(Pb0.855Nd0.11)(Ti0.94Mn0.02In0.04)O3 (ceramic, perovskite, poled ceramic, 298 K) by measurement -> piezoelectric coefficient d33 58 pC/N
Sr2Bi4Ti5O18 (ceramic, bismuth layer-structured, m = 5, orthorhombic, poled, nonoriented, ordinarily fired) by measurement -> piezoelectric coefficient d33 26 pC/N
Ba(Ti0.96Sn0.04)O3 by measurement -> piezoelectric coefficient d33 205 pC/N
BaTiO3 (ceramic, poled, low signal, 298 K) by measurement -> piezoelectric coefficient d33 190 pC/N